Measurements on Rh (at normal volume (V/V0 = 1)) yield a Grüneisen parameter of 2.26.
Measurements on NaF (Fm-3m, rock salt, from expansion, bulk modulus, heat capacity, 300 K) yield a Grüneisen parameter of 1.503.
Measurements on K (bcc) yield a Grüneisen parameter of 1.65.
By experiment, one obtains for Al2O3 (from expansion, bulk modulus, density and heat capacity, 298 K) a Grüneisen parameter of 1.32.
Measurements on Mg2SiO4 (β, thermodynamic value) yield a Grüneisen parameter of 1.05.
Measurements on CsF (Fm-3m, NaCl structure, 298 K) yield a Grüneisen parameter of 1.49.
Measurements on NiF2 yield a Grüneisen parameter of 0.88.
Measurements on TlCl (Pm-3m, CsCl type, 300 K) yield a Grüneisen parameter of 2.455.
Measurements on NaCl (Fm-3m, rock salt, 300 K) yield a Grüneisen parameter of 1.583.
By experiment, one obtains for Rh (Fm-3m, fcc) a Grüneisen parameter of 2.43.
Measurements on SnO2 yield a Grüneisen parameter of 0.88.
By experiment, one obtains for Ag (heat capacity taken from Debye model, 298 K) a Grüneisen parameter of 2.65.
Measurements on KMgF3 yield a Grüneisen parameter of 1.6.
Measurements on BAs (300 K) yield a Grüneisen parameter of 0.84.
By experiment, one obtains for (Mg0.8Fe0.2)2SiO4 (Fd-3m, spinel, thermodynamic gamma from measured heat capacity) a Grüneisen parameter of 1.2.
Measurements on Mg1.8Fe0.2SiO4 (Pnma, olivine, 1000 K) yield a Grüneisen parameter of 1.11.
Measurements on Cs (high-temperature limit) yield a Grüneisen parameter of 1.04.
Measurements on NaCl (low-temperature limit) yield a Grüneisen parameter of 0.9.
By experiment, one obtains for Mg2SiO4 a Grüneisen parameter of 1.15.
By experiment, one obtains for Al (derived from expansion, compressibility and heat capacity) a Grüneisen parameter of 2.17.
Measurements on AgCl (derived from expansion, compressibility and heat capacity) yield a Grüneisen parameter of 2.12.
Measurements on NaCl (800 K) yield a Grüneisen parameter of 1.7591.
Measurements on FeS2 (at normal volume (V/V0 = 1)) yield a Grüneisen parameter of 1.5.
Measurements on Zn (at normal volume (V/V0 = 1)) yield a Grüneisen parameter of 2.38.
By experiment, one obtains for MgO a Grüneisen parameter of 1.53.
Measurements on KBr (283 K) yield a Grüneisen parameter of 1.49.
By experiment, one obtains for Cu2O (cubic, from measured expansion, bulk modulus and heat capacity, 293 K) a Grüneisen parameter of 0.223.
By experiment, one obtains for MnO (300 K) a Grüneisen parameter of 1.51.
Measurements on Xe (Fm-3m, fcc, low-temperature limit) yield a Grüneisen parameter of 2.5.
Measurements on Pd yield a Grüneisen parameter of 2.18.
By experiment, one obtains for LiF (Fm-3m, rock salt, from expansion, bulk modulus and heat capacity, 298 K) a Grüneisen parameter of 1.603.
Measurements on Sn yield a Grüneisen parameter of 2.1.